Measured properties

Task: give the experimental result for MgO (for Mn, 1573 to 1973 K).
Answer: diffusion prefactor D0 4.1e-07 cm²/s

Q: What diffusion prefactor D0 has been measured for Pd (α, for D, 593 to 923 K)?
A: 0.00446 cm²/s.

Q: What diffusion prefactor D0 has been measured for Hf (P63/mmc, α, hcp, self-diffusion, for Hf, in the basal plane)?
A: 0.28 cm²/s.

Q: What diffusion prefactor D0 has been measured for Ni62Sn38 (P63/mmc, B8_2, for Ni, in the basal plane)?
A: 0.61 cm²/s.

Task: give the experimental result for Nb (bcc, for Nb).
Answer: diffusion prefactor D0 1.66 cm²/s

Q: What diffusion prefactor D0 has been measured for Ta (for Ta)?
A: 0.12 cm²/s.

Q: What diffusion prefactor D0 has been measured for Si (interstitial diffusion, fit to combined high- and low-temperature data, for Cr, 293 to 1473 K)?
A: 0.0025 cm²/s.

Q: What diffusion prefactor D0 has been measured for Ta (for N)?
A: 0.012 cm²/s.